[experimental] Ba(PH2O2)2(H2O) (monoclinic, 290 K): density = 2.9 g/cm³
[experimental] Cu3As (P-3c1, hexagonal): density = 7.8 g/cm³